Laboratory data

Ta (1400 K) | measured | thermal conductivity 62 W/(m K)
Hf (773 K) | measured | thermal conductivity 20.5 W/(m K)
SiC (ceramic, 298 K) | measured | thermal conductivity 120 W/(m K)
CaSO4 (anhydrite, 293 K) | measured | thermal conductivity 5.4 W/(m K)
PbSe (doped thermoelectric material) | measured | thermal conductivity 4.1 W/(m K)
Al2O3 (ceramic, 99.5% pure, over 98% dense, 293.15 K) | measured | thermal conductivity 33 W/(m K)
Al2O3 (ceramic, 99-99.7% Al2O3, density 3.89-3.96 g/cm3, 298 K) | measured | thermal conductivity 30.4 W/(m K)
Si3N4 (ceramic, hot-pressed, 983 K) | measured | thermal conductivity 27.4 W/(m K)
SrZr0.8Gd0.2O2.9 (perovskite, 473 K) | measured | thermal conductivity 2.8 W/(m K)
SiO2 (amorphous, fused quartz, 300 K) | measured | thermal conductivity 1.36 W/(m K)
Ti6O (300 to 1100 K) | measured | thermal conductivity 4.39 W/(m K)
Ta (1800 K) | measured | thermal conductivity 63 W/(m K)